## Zn4Si2O7(OH)2(H2O) (hemimorphite, single observed shear mode, near a-b plane; along = direction cosines, along [-0.84,-0.541,0.036], 298 K)
Experimental results
transverse speed of sound: 2419 m/s

## LiNa5Mo9O30 (polarised along b, along c)
Experimental results
transverse speed of sound: 1801 m/s

## Ag (298 K)
Experimental results
transverse speed of sound: 1610 m/s

## LaB6 (along [001], 300 K)
Experimental results
transverse speed of sound: 4362 m/s

## LiNbO3 (163° Y-cut, along 163° rotated Y-cut normal)
Experimental results
transverse speed of sound: 4440 m/s

## Mg (polycrystal, as-extruded, textured, shear polarised along transverse direction, 298 K)
Experimental results
transverse speed of sound: 3081 m/s

## Tc (P63/mmc, polycrystal, hcp, 298 K)
Experimental results
transverse speed of sound: 3270 m/s

## Zn4Si2O7(OH)2(H2O) (hemimorphite, single observed shear mode, near a-c plane; along = direction cosines, along [-0.773,0.016,-0.634], 298 K)
Experimental results
transverse speed of sound: 2861 m/s

## Be (hexagonal, polarised perpendicular to c, in the basal plane)
Experimental results
transverse speed of sound: 8480 m/s

## Ti (polycrystal, isotropic, unbounded solid, 293 K)
Experimental results
transverse speed of sound: 3125 m/s